Experimental results

compound, source, density [g/cm³]
"Cr7C3 (P31c, hexagonal, calculated from X-ray cell)", lab-measured, 6.898
"Zr (P63/mmc, hcp, commercially pure (unalloyed reactor grade and grade 702), 293 K)", lab-measured, 6.5
"C60 (Fm-3m, I (fcc))", lab-measured, 1.7
"CaB3O3(OH)5(H2O)1 (P-1, meyerhofferite, X-ray density)", lab-measured, 2.13
Mg (hexagonal), lab-measured, 1.7
Hf4Al3, lab-measured, 9.844
Mg4.57Mn2.29Zn1.14(SO4)(OH)14(H2O)4 (mooreite), lab-measured, 2.47
MnSO4(H2O)4 (monoclinic), lab-measured, 2.2
"Ni (bulk, 300 K)", lab-measured, 8.91
"Li2MnSnSe4 (orthorhombic, calculated from X-ray cell)", lab-measured, 4.126
"Pb (face-centered cubic, 293 K)", lab-measured, 11.35
"FeO(OH) (lepidocrocite (gamma), mineral specific gravity)", lab-measured, 4.1
"Fe2O3 (hematite, given as specific gravity)", lab-measured, 5.12
"KAlSi3O8 (orthoclase, specific gravity)", lab-measured, 2.55
"CaF2 (Fm-3m, fluorite, approximate specific gravity)", lab-measured, 3.2
"OsO2 (brown crystalline form, 294.6 K)", lab-measured, 11.37
"La6FeGe2S14 (hexagonal, calculated from X-ray cell)", lab-measured, 4.59
"SiC (F-43m, 3C)", lab-measured, 3.214
KV(SO4)2(H2O)12, lab-measured, 1.78
"Ca3(AsO4)2(H2O)11 (P-1, phaunouxite, calculated from X-ray cell)", lab-measured, 2.294
NaMnPO4 (natrophilite), lab-measured, 3.41
CsCaCl3 (Eu-doped), lab-measured, 3
Ag (approximate), lab-measured, 10.6
"Al6Si2O13 (ceramic, mullite)", lab-measured, 3.03
"LiP (P21/c, LiAs type, X-ray density)", lab-measured, 2.022
"YVO4 (tetragonal, Nd-doped laser crystal)", lab-measured, 4.22
"NaAlSi5O12(H2O)3 (Cmcm, mordenite)", lab-measured, 2.13
LiFe(PO4)(OH) (tavorite), lab-measured, 3.3
"ZnO (zincite, specific gravity of mineral)", lab-measured, 5.7
Ca5(PO4)3OH (hydroxyl-apatite), lab-measured, 3.155
CaMgSi2O6, lab-measured, 3.28
Te (hexagonal-rhombohedral), lab-measured, 6.25